Measured properties

| compound | elastic constant C11 [GPa], lab-measured |
|---|---|
| Al (Fm-3m, fcc) | 107 |
| Mg (P63/mmc, hcp, 80 K) | 63 |
| Ni (fcc) | 261 |
| Au | 202 |
| CdTe (cubic, 77 K) | 56 |
| Pd (Fm-3m, fcc) | 224 |
| SnTe (Fm-3m, rock salt, 300 K) | 104 |
| YbAs (Fm-3m, NaCl structure) | 250 |
| Cu (10 K) | 176 |
| AlN (film, sputtered polycrystalline, c-axis textured) | 375 |
| LiNbO3 (trigonal, 293 K) | 202 |
| PbSe (cubic, 195.8 K) | 134 |